In the laboratory, TiO2 (1s, referenced to C 1s at 285.0 eV, for O) shows a core-level binding energy of 530.8 eV.

In the laboratory, Be (1s, for Be) shows a core-level binding energy of 112 eV.

In the laboratory, Fe2O3 (2p, for Fe) shows a core-level binding energy of 710.9 eV.

According to lab measurements, Cu2ZnSn(S0.3Se0.7)4 (3d5/2, for Sn) has a core-level binding energy of 485.5 eV.